Measured properties

PuO (cubic) | experimental | unit cell a = 4.94 Å